Tc (enthalpy of atomisation at 298.15 K, 298.15 K) | experimental | cohesive energy 678 kJ/mol
ZnS (zinc blende) | experimental | cohesive energy 609 kJ/mol
Se (enthalpy of atomisation) | experimental | cohesive energy 227 kJ/mol
Ta (enthalpy of atomization at room temperature, 298 K) | experimental | cohesive energy 782 kJ/mol